Values from experiment

WC (P-6m2, Bh type, simple hexagonal, 50 g load) | experimental | microindentation hardness 2080 kgf/mm²
Cu9Al4 | experimental | microindentation hardness 480 kgf/mm²
Al (polycrystal, 50 g load) | experimental | microindentation hardness 26 kgf/mm²
NbSi2 (P6222, C40, 100 g load) | experimental | microindentation hardness 700 kgf/mm²
HfSi2 (orthorhombic) | experimental | microindentation hardness 870 kgf/mm²
ThB4 (tetragonal) | experimental | microindentation hardness 2043 kgf/mm²
SrF2 (fluorite) | experimental | microindentation hardness 137 kgf/mm²
VC (50 g load) | experimental | microindentation hardness 2800 kgf/mm²
ZrC (50-100 g load) | experimental | microindentation hardness 2700 kgf/mm²
Cu (20 g load, 30 s dwell, 573 K) | experimental | microindentation hardness 54.5 kgf/mm²
UAl4 (135 g load) | experimental | microindentation hardness 382 kgf/mm²
WC (50 g load) | experimental | microindentation hardness 2400 kgf/mm²
YSi | experimental | microindentation hardness 1106 kgf/mm²
TaC0.82 (load 50 g) | experimental | microindentation hardness 2310 kgf/mm²
Cu9Fe9S16 (P-42m, mooihoekite) | experimental | microindentation hardness 261 kgf/mm²
CrN | experimental | microindentation hardness 1093 kgf/mm²